Np (α, orthorhombic, 310 K) by measurement -> resistivity 116.4 μΩ cm
Pt0.826Rh0.174 (thermocouple alloy, 10 wt% Rh) by measurement -> resistivity 20 μΩ cm
Nb (polycrystal, bcc, 99.97 wt% pure, recrystallized) by measurement -> resistivity 16 μΩ cm
La4Re6O19 (KSbO3 type, 300 K) by measurement -> resistivity 14000 μΩ cm
Mg (in the basal plane, 298 K) by measurement -> resistivity 4.22 μΩ cm
Mg (hexagonal, 293 K) by measurement -> resistivity 4.4 μΩ cm
Fe0.156Ni0.844 (293 K) by measurement -> resistivity 13.8 μΩ cm
Lu (ideal, residual resistivity subtracted, 80 K) by measurement -> resistivity 11.9 μΩ cm
Mo0.666W0.334 (probably heavily worked wire, 293 K) by measurement -> resistivity 9 μΩ cm
Zr2Al3C4 (ceramic) by measurement -> resistivity 110 μΩ cm
Rh (273 K) by measurement -> resistivity 4.33 μΩ cm
Al0.945Mg0.055 (polycrystal, 273 K) by measurement -> resistivity 5.05 μΩ cm
W (along [100], 194.65 K) by measurement -> resistivity 3.22 μΩ cm
La (293 K) by measurement -> resistivity 62 μΩ cm
Ni (295 K) by measurement -> resistivity 7.01 μΩ cm
Mg (polycrystal, solid at melting point, 923 K) by measurement -> resistivity 15.35 μΩ cm
Nb (673 K) by measurement -> resistivity 31 μΩ cm
Zr (298 K) by measurement -> resistivity 41.4 μΩ cm
Bi (approximate, 300 K) by measurement -> resistivity 120 μΩ cm
Po (α, 303 K) by measurement -> resistivity 50 μΩ cm
U (polycrystal, α, 99.79% pure, rolled strip annealed 8 h at 600 °C, 273 K) by measurement -> resistivity 27.2 μΩ cm
W (298 K) by measurement -> resistivity 5.39 μΩ cm
Cd0.3Pt3O4 (conductivity, 298 K) by measurement -> resistivity 10000 μΩ cm
Ni (bulk electrical conductivity) by measurement -> resistivity 7.14 μΩ cm
Zn (293 K) by measurement -> resistivity 6.1 μΩ cm
Mo (2895 K) by measurement -> resistivity 81.4 μΩ cm
Cu0.030Au0.970 (alloy, composition converted from wt%, 300 K) by measurement -> resistivity 3.62 μΩ cm
ZrC0.63 (polycrystal, pressed and sintered, 298 K) by measurement -> resistivity 166.2 μΩ cm
Ta0.958Mo0.042 (polycrystal, powder metallurgy wire, annealed at 2600 C) by measurement -> resistivity 16.8 μΩ cm
Na (conductivity, 298 K) by measurement -> resistivity 4.69 μΩ cm
Os (hcp, 293 K) by measurement -> resistivity 8.123 μΩ cm
Dy (hexagonal, along c, 298 K) by measurement -> resistivity 77.4 μΩ cm